CsCuS6 is known to have a band gap of about 2.2 eV. The band gap of UCuSn is 0 eV, as it is metallic. CuScO2 possesses a band gap of around 3.5 eV. Eg(CuTe2Cl) = 1.2 eV.